Measurements on NaLa(SO4)2(H2O) (powder, hexagonal) yield a unit cell of a = 6.96 Å.
Measurements on Ni50.4Mn27.9Ga21.7 (10M martensite) yield a unit cell of a = 5.97 Å, c = 5.57 Å.
By experiment, one obtains for Hg0.95Ba2Ca3Cu4O10.05 (polycrystal, Hg1234) a unit cell of a = 3.854 Å, c = 19.043 Å.
Measurements on LaNi4.5Al0.5 (P6/mmm, CaCu5 type) yield a unit cell of c = 4.021 Å.
Measurements on Cu9Al4 (P-43m, cubic) yield a unit cell of a = 8.702 Å.
By experiment, one obtains for FeAsS (arsenopyrite) a unit cell of a = 9.53 Å, b = 5.66 Å, c = 6.43 Å.
By experiment, one obtains for K3C60 (fcc) a unit cell of a = 14.253 Å.
Measurements on Ta2N (P-31m, β) yield a unit cell of a = 5.285 Å, c = 4.919 Å.
By experiment, one obtains for Y0.0081U0.9919Be13 a unit cell of a = 10.254 Å.
By experiment, one obtains for CaCl2(H2O)6 (P321, antarcticite) a unit cell of a = 7.876 Å, c = 3.955 Å.
By experiment, one obtains for PuZr2 (P-6m2, UZr2 type) a unit cell of a = 5.055 Å, c = 3.123 Å.
By experiment, one obtains for (NH4)2CdNi(NO2)6 a unit cell of a = 10.43 Å.
Measurements on Ca3(B3O3(OH)6)2(H2O)2 (nifontovite) yield a unit cell of a = 13.089 Å, b = 9.498 Å, c = 13.566 Å.
By experiment, one obtains for Ca0.12WO3 (cubic perovskite bronze) a unit cell of a = 3.796 Å.
Measurements on Na2Ge4O9 (P63/m) yield a unit cell of a = 11.335 Å, c = 9.697 Å.
Measurements on Ca6Si6O17(OH)2 (xonotlite, P2/c setting) yield a unit cell of a = 7.04 Å, b = 7.33 Å.